Experimental results

compound, source, unit cell
SrGeO3 (triclinic), experimental, "a = 8.699 Å, b = 9.935 Å, c = 11.148 Å"
GaN (bulk), experimental, "a = 3.185 Å, c = 5.187 Å"